Measured properties

- Sn (β (white tin), 293 K): heat capacity (experimental) 26 J/(mol K)
- Al2O3 (R-3c, corundum, 282 to 371 K): heat capacity (experimental) 84 J/(mol K)
- TlF (Pma2, orthorhombic, 298 K): heat capacity (experimental) 53 J/(mol K)
- CaO (298 K): heat capacity (experimental) 42 J/(mol K)
- Lu (hexagonal): heat capacity (experimental) 26 J/(mol K)
- NaCl (298 K): heat capacity (experimental) 51 J/(mol K)
- Bi (mean over the range, 273 to 373 K): heat capacity (experimental) 26 J/(mol K)
- U (293 K): heat capacity (experimental) 28 J/(mol K)
- AlP (298 K): heat capacity (experimental) 42 J/(mol K)
- (NH4)2SO4 (298 K): heat capacity (experimental) 188 J/(mol K)
- PbCrO4 (mean over range, previously fused, 292 to 323 K): heat capacity (experimental) 122 J/(mol K)
- Er (hexagonal close-packed, 273 K): heat capacity (experimental) 28 J/(mol K)
- Ga (Cmce, α-Ga, 298 K): heat capacity (experimental) 26 J/(mol K)
- P4O10 (298 K): heat capacity (experimental) 212 J/(mol K)
- Na2SO4(H2O)10 (273 K): heat capacity (experimental) 538 J/(mol K)
- Mn3O4 (α, 300 K): heat capacity (experimental) 148 J/(mol K)